Experiment gives V2O5 a melting point of 673 °C.
Experiment gives WBe2 (approximate) a melting point of 2250 °C.
Experiment gives AsH3 a melting point of -114 °C.
Experiments find that PdF2 (tetragonal) has a melting point of 952 °C.
Experiments find that Mg (P63/mmc, hcp, 99.9% pure) has a melting point of 650 °C.
Experiments find that Na3MoO4F (incongruent) has a melting point of 673 °C.
Experiments find that Zr5Si3 (P63/mcm, impurity-stabilised (C, N, B or O)) has a melting point of 2250 °C.
Experiments find that MnSi2 (tetragonal, incongruent) has a melting point of 1140 °C.
Experiments find that V2O3 has a melting point of 1980 °C.
Experiments find that Mg4Al10Si2O23 (sapphirine) has a melting point of 1480 °C.
Experiments find that OsF6 has a melting point of 33 °C.
Experiments find that Fe2O3 has a melting point of 1530 °C.
Experiment gives V2O3 a melting point of 1960 °C.
Experiment gives YCl3 a melting point of 716 °C.
Experiment gives LiAsF6 a melting point of 340 °C.
Experiments find that ReF6 (body-centred cubic) has a melting point of 19 °C.
Experiments find that TlNO3 (α, cubic) has a melting point of 206 °C.
Experiments find that Cu2GeSe3 (ZnS type) has a melting point of 770 °C.
Experiment gives SiS2 (orthorhombic) a melting point of 1090 °C.
Experiment gives Y2Si2O7 a melting point of 1780 °C.
Experiments find that Mg has a melting point of 649 °C.
Experiment gives BrF (solid) a melting point of -33 °C.
Experiments find that MoC has a melting point of 2690 °C.
Experiments find that Hg3Te2I2 (incongruent, peritectic) has a melting point of 501 °C.